Reported measurements

Co81Cr19 (P63/mmc, film, hcp, 100 nm thick film, 298 K) was studied experimentally, and its saturation magnetisation equals 0.641 T.
Gd0.07Co0.93 (amorphous, film, evaporated film, 298 K) was studied experimentally, and its saturation magnetisation equals 0.789 T.
CuFe2O4 (film, cubic spinel, as-sputtered in 15 mTorr Ar, nanocrystalline, along in-plane, 298 K) was studied experimentally, and its saturation magnetisation equals 0.31 T.
Y3Fe5O12 (298 K) was studied experimentally, and its saturation magnetisation equals 0.17 T.
Fe73Cr5Si10B12 (magnetoelastic ribbon) was studied experimentally, and its saturation magnetisation equals 1.12 T.
As measured, NiFe2O4 (spinel, 298 K) is found to have a saturation magnetisation of 0.34 T.
Fe0.717Al0.283 (quenched to avoid atomic order) was studied experimentally, and its saturation magnetisation equals 0.8 T.
Ni (fcc, 290 K) was studied experimentally, and its saturation magnetisation equals 0.61 T.
As measured, Fe0.1Zn0.9O (film, 45 nm thick, inkjet printed, 298 K) is found to have a saturation magnetisation of 0.0313 T.
Ni was studied experimentally, and its saturation magnetisation equals 0.6551 T.
As measured, MnFe2O4 (Fd-3m, film, spinel, epitaxial on MgO, alternating-target laser ablation, inversion 35%) is found to have a saturation magnetisation of 0.45 T.
As measured, Fe2O3 (maghemite) is found to have a saturation magnetisation of 0.52 T.
CoPt was studied experimentally, and its saturation magnetisation equals 1.02 T.
Fe3O4 (low-temperature limit (T to 0 K)) was studied experimentally, and its saturation magnetisation equals 0.641 T.
Y2Co17 (spontaneous polarisation Js, 298 K) was studied experimentally, and its saturation magnetisation equals 1.25 T.
Fe (bulk, 298 K) was studied experimentally, and its saturation magnetisation equals 2.15 T.